Values from experiment

Experiment gives Fe(OH)2 (powder) a Curie-Weiss temperature of 30 K.

Experiment gives Ca2Fe2O5 (Pnma) a Curie-Weiss temperature of -615 K.

Experiment gives UOTe (P4/nmm, PbFCl type, Curie-Weiss fit up to 400 K) a Curie-Weiss temperature of -56 K.

Experiments find that Pb0.967Gd0.033Te (Curie-Weiss fit with diamagnetic host term) has a Curie-Weiss temperature of -1.7 K.

Experiment gives TbAl a Curie-Weiss temperature of 24 K.

Experiment gives DyRh4B4 (high-temperature Curie-Weiss fit) a Curie-Weiss temperature of 19.3 K.

Experiments find that Li2IrO3 (β) has a Curie-Weiss temperature of 40 K.

Experiment gives ZnMnF6 (R-3, LiSbF6 type) a Curie-Weiss temperature of 6 K.

Experiment gives Er (P63/mmc, hcp, polycrystal or directional average) a Curie-Weiss temperature of 42.2 K.

Experiment gives CeAl2Ga2 a Curie-Weiss temperature of -18 K.

Experiments find that MnIn0.2Cr1.8S4 (Fd-3m, spinel) has a Curie-Weiss temperature of -3 K.

Experiment gives Mn2W(CN)8(H2O)8 (Curie-Weiss fit, 1 kOe field) a Curie-Weiss temperature of -5.143 K.

Experiments find that Ti0.220Co0.242Ga0.538 has a Curie-Weiss temperature of 32 K.

Experiments find that CuCr2Se4 has a Curie-Weiss temperature of 448 K.

Experiment gives K2ReCl6 a Curie-Weiss temperature of -88 K.

Experiment gives MnTiO3 (I) a Curie-Weiss temperature of -210 K.

Experiment gives ReCl4 (fit over 90-300 K) a Curie-Weiss temperature of -25 K.

Experiments find that Co (fit 1500 to 1720 K) has a Curie-Weiss temperature of 1400 K.

Experiment gives MgMn2O4 (spinel) a Curie-Weiss temperature of -500 K.

Experiments find that MnF3 has a Curie-Weiss temperature of 8 K.

Experiment gives CrHPO4(H2O)4 a Curie-Weiss temperature of -66 K.

Experiments find that Na8(AlSiO4)6 (sodalite) has a Curie-Weiss temperature of -168 K.

Experiments find that Na2MgFeF7 has a Curie-Weiss temperature of 0 K.

Experiments find that Co3O4 (Fd-3m, spinel, fit with temperature-independent susceptibility term) has a Curie-Weiss temperature of -53 K.

Experiment gives Cu0.986Mn0.014 a Curie-Weiss temperature of 7 K.

Experiment gives NdOs2Si2 a Curie-Weiss temperature of 19 K.

Experiments find that VO2 (fit above the metal-insulator transition) has a Curie-Weiss temperature of -629 K.

Experiments find that Gd2Al (approximate) has a Curie-Weiss temperature of 150 K.

Experiments find that YbNiSi (Pnma, TiNiSi type) has a Curie-Weiss temperature of -65 K.

Experiment gives MnSe0.9Te0.1 (Fm-3m, NaCl type) a Curie-Weiss temperature of -350 K.

Experiments find that NdCo2Ge2 (I4/mmm) has a Curie-Weiss temperature of -32.5 K.

Experiment gives NiCr2O4 a Curie-Weiss temperature of -470 K.